Values from experiment

composition & method & melting point [°C] \\
\hline
Nb2Be17 & experiment & 1800 \\
TeO2 (P41212, paratellurite) & experiment & 733 \\
CsPO3 & experiment & 736 \\
Ni0.473Al0.527 (Pm-3m, B2) & experiment & 1620 \\
AsS (P21/c, realgar, approximate) & experiment & 310 \\
Sn2Zr3 & experiment & 1932 \\
WSi2 (congruent) & experiment & 2160 \\
LuBr3 (R-3, Ce-doped, 0.76 mol%) & experiment & 1025 \\
Bi2O3 (δ) & experiment & 830 \\
MnS (Fm-3m, α, rock-salt type) & experiment & 1610 \\
Zn(NO3)2(H2O)6 (congruent, salt hydrate) & experiment & 36.1 \\
Nb5Ga3 (congruent) & experiment & 1950 \\
PCl5 (sublimes at 160 C) & experiment & 166.8 \\
HgIn2Se4 (incongruent) & experiment & 830 \\
Cu2CdSn3S8 (incongruent) & experiment & 818 \\
Pu (ε) & experiment & 640 \\
Ti & experiment & 1675 \\
TlBi2 & experiment & 213 \\
Hf & experiment & 2227 \\
WC (P-6m2, α-WC, incongruent, peritectic decomposition) & experiment & 2776 \\
HgI2 (yellow) & experiment & 250 \\
B2O3 & experiment & 450 \\
Pb5TeO8 (monoclinic, incongruent) & experiment & 875 \\
Pt0.831Pd0.169 (liquidus, 10 wt% Pd) & experiment & 1755 \\
LiI (Eu-doped) & experiment & 469 \\
V2C (carbon-deficient range V2C1-x) & experiment & 2165 \\
SrCl2 (approximate) & experiment & 873 \\
RbI3 (rhombic) & experiment & 190 \\
CuInSnSe2 (incongruent) & experiment & 610 \\
LiI(H2O)3 & experiment & 73 \\
K0.51Na0.49NO3 (minimum melting point of solid solution series) & experiment & 223 \\
Cu2ZnSnS4 (incongruent) & experiment & 980 \\